Laboratory data

In the laboratory, Pb2(SO4)O (at 589 nm, lanarkite) shows a refractive index of 2.007.